Measured properties

Task: give the experimental result for GaN (wurtzite, A1, extrapolated to 0 K, 0 K).
Answer: zone-centre TO phonon 534 cm⁻¹

Task: give the experimental result for NaI (Fm-3m, rock-salt).
Answer: zone-centre TO phonon 120 cm⁻¹